Measured properties

formula, source, elastic constant C23 [GPa]
La1.86Sr0.14CuO4 (297 K), measured, 65